Values from experiment

Q: What Seebeck coefficient has been measured for Cd (in the basal plane)?
A: 3.2 μV/K.

Task: give the experimental result for Au (older Pb reference scale, 300 K).
Answer: Seebeck coefficient 1.94 μV/K

Q: What Seebeck coefficient has been measured for V (373 K)?
A: 0.7 μV/K.

Q: What Seebeck coefficient has been measured for Cd84Yb16 (quasicrystal, 298 K)?
A: 16 μV/K.

Q: What Seebeck coefficient has been measured for Sb2Te3 (film, 1.1e+19 carriers per cm³, p-type, undoped sputtered film, in film plane, 303 K)?
A: 165.33 μV/K.

Q: What Seebeck coefficient has been measured for TaC (298 K)?
A: -6.6 μV/K.

Task: give the experimental result for C (graphite, approximate value, 300 K).
Answer: Seebeck coefficient -4 μV/K

Task: give the experimental result for Cr (300 K).
Answer: Seebeck coefficient 14 μV/K

Task: give the experimental result for Rh (273 K).
Answer: Seebeck coefficient 1.7 μV/K

Q: What Seebeck coefficient has been measured for NbRhSn (F-43m, half-Heusler, MgAgAs type, metallic conductivity, 300 K)?
A: -10 μV/K.

Q: What Seebeck coefficient has been measured for CuCr2Se4 (Fd-3m, polycrystal, spinel, hot-pressed, over 90% dense, 298 K)?
A: 25 μV/K.

Q: What Seebeck coefficient has been measured for Mo (2400 K)?
A: 2.87 μV/K.

Q: What Seebeck coefficient has been measured for CeFe3.5Co0.5Sb12 (Im-3, polycrystal, 5.7e+21 carriers per cm³, filled skutterudite, p-type, 298 K)?
A: 76 μV/K.

Q: What Seebeck coefficient has been measured for Pd (older Pb reference scale, 300 K)?
A: -10.7 μV/K.

Q: What Seebeck coefficient has been measured for TbB12?
A: -4.5 μV/K.

Task: give the experimental result for Ta (150 K).
Answer: Seebeck coefficient -0.8 μV/K

Q: What Seebeck coefficient has been measured for Be (100 K)?
A: -2.5 μV/K.

Task: give the experimental result for CuAlO2 (film, 4.5e+17 carriers per cm³, p-type, DC sputtered, 60 min oxygen anneal, 298 K).
Answer: Seebeck coefficient 141 μV/K

Q: What Seebeck coefficient has been measured for Na0.01Sn0.99Se (polycrystal, 1.5e+19 carriers per cm³, p-type, perpendicular to pressing direction, 800 K)?
A: 267.2 μV/K.

Task: give the experimental result for Rh (300 K).
Answer: Seebeck coefficient 0.6 μV/K

Q: What Seebeck coefficient has been measured for TiC (298 K)?
A: -11.2 μV/K.

Task: give the experimental result for Fe (solid at the melting point).
Answer: Seebeck coefficient -1 μV/K

Q: What Seebeck coefficient has been measured for CeS?
A: -8.58 μV/K.

Task: give the experimental result for CeNiGaH1.1 (maximum, approximate temperature, 40 K).
Answer: Seebeck coefficient 6 μV/K